Measured properties

Ba0.75Sr0.25Nb2O6 (at 632.8 nm, in the basal plane, 298 K) by measurement -> refractive index 2.3144
BaSi2O5 (amorphous, at 589 nm) by measurement -> refractive index 1.609